Laboratory data

Researchers measured Mn3Al2(SiO4)3 (Ia-3d, spessartine (garnet)) and found that its density is 4.18 g/cm³.